Measured properties

formula, source, resistivity [μΩ cm]
Ni (at 0.95 of melting temperature), lab-measured, 60
"Mg (P63/mmc, hcp, in the basal plane)", lab-measured, 4.54
"Cu (representative value for magnet conductor, 77 K)", lab-measured, 0.25
Sn, lab-measured, 12.85
Pt0.664Rh0.239Ru0.097 (273 K), lab-measured, 30.8
"Sn (white, 373 K)", lab-measured, 15.5
"Ni (Fm-3m, A1, 273 K)", lab-measured, 6.05
"Pd (fcc, 273 K)", lab-measured, 10.8
"Au (fcc, 293 K)", lab-measured, 2.3
"NiAl (Pm-3m, CsCl structure, 298 K)", lab-measured, 9.8
"Fe (α, bcc, 293 K)", lab-measured, 10
"Al (DC conductivity, 298 K)", lab-measured, 2.62
Fe0.952Ni0.048 (400 K), lab-measured, 26.8
"Ni (99.8% purity, commercial grade)", lab-measured, 7.98
V (900 K), lab-measured, 58.7
K (333 K), lab-measured, 8.79
"Cu (electrolytic (ETP), typical value, 298 K)", lab-measured, 1.7
Fe0.856Ni0.144 (273 K), lab-measured, 27.8
Au0.2648Pd0.7352 (350 K), lab-measured, 26.74
"Cr (ideal, residual resistivity subtracted, 160 K)", lab-measured, 5.2
"Re (not corrected for thermal expansion, 2400 K)", lab-measured, 101.8
"C (polycrystal, graphite, highly oriented pyrolytic graphite, in the basal plane, 298 K)", lab-measured, 39.5
Cu (conductivity), lab-measured, 1.74
Pt (1673 K), lab-measured, 50.5